Reported measurements

K (printed as specific gravity) | lab-measured | density 0.865 g/cm³
Si3N4 (amorphous, film, PECVD film, hydrogenated) | lab-measured | density 2.8 g/cm³
CrS | lab-measured | density 4.09 g/cm³
B2O3 (amorphous) | lab-measured | density 1.82 g/cm³
Po (alpha) | lab-measured | density 9.196 g/cm³
Nd2WO6 (C2/c, monoclinic, scheelite-related, X-ray density) | lab-measured | density 7.55 g/cm³
CaMg0.88Fe0.12Si2O6 (clinopyroxene) | lab-measured | density 3.32 g/cm³
SO3 (γ, 263 K) | lab-measured | density 2.29 g/cm³
Al2O3 (R-3c, corundum, pure low-color sapphire) | lab-measured | density 3.98 g/cm³
NaAlSi5O12(H2O)3 (mordenite) | lab-measured | density 2.12 g/cm³
ZrSiO4 (I41/amd, zircon) | lab-measured | density 4.76 g/cm³
MnSn(OH)6 (Pn-3) | lab-measured | density 3.79 g/cm³
SrGe2O3S2 (monoclinic, calculated from X-ray cell) | lab-measured | density 3.882 g/cm³
K2PdCl4 (tetragonal) | lab-measured | density 2.67 g/cm³
Gd2Si2O7 (powder, type B (triclinic)) | lab-measured | density 5.99 g/cm³
SiC (α, whisker) | lab-measured | density 3.22 g/cm³
GaSb (F-43m, zincblende, solid at the melting point, 985 K) | lab-measured | density 5.6 g/cm³
MgHPO4(H2O)7 (288 K) | lab-measured | density 1.728 g/cm³
LaCo5 (P6/mmm, CaCu5 type, X-ray density) | lab-measured | density 7.983 g/cm³
KMgF3 (Pm-3m, perovskite, 298 K) | lab-measured | density 3.151 g/cm³
Ta (bcc, bulk) | lab-measured | density 16.6 g/cm³
BN (β) | lab-measured | density 3.45 g/cm³
CdCO3 (R-3c, otavite) | lab-measured | density 5.03 g/cm³
PbS (galena, approximate specific gravity of mineral) | lab-measured | density 7.5 g/cm³
Ag3AsS3 (R3c, proustite) | lab-measured | density 5.5 g/cm³
CaBe(PO4)(OH) (P21/c, hydroxylherderite) | lab-measured | density 3 g/cm³
Pb5S2I6 (monoclinic, calculated from X-ray cell) | lab-measured | density 6.743 g/cm³
BiCl3 (printed as specific gravity) | lab-measured | density 4.75 g/cm³
CeSi2 | lab-measured | density 5.4 g/cm³
Na3As | lab-measured | density 2.36 g/cm³
Ba2Co2Fe12O22 (Y-type hexagonal ferrite) | lab-measured | density 5.4 g/cm³
Al8Mg5 (Fd-3m) | lab-measured | density 2.23 g/cm³